Experimental results

compound, source, Pockels coefficient [pm/V]
"NH4H2PO4 (at 556 nm, r63, unclamped, 298 K)", experimental, 8.5